As measured, MgCl2(H2O)6 (at 589 nm, bischofite, monoclinic, middle principal value) is found to have a refractive index of 1.507.
CaB2Si2O8 (at 583 nm, danburite, greatest principal value) was studied experimentally, and its refractive index equals 1.636.
As measured, Pb2(UO2)3(AsO4)2(OH)4(H2O)5 (P21/m, at 589 nm, hügelite, least principal value) is found to have a refractive index of 1.898.
Sr0.75Ba0.25Nb2O5 (tungsten bronze, n0) was studied experimentally, and its refractive index equals 2.31.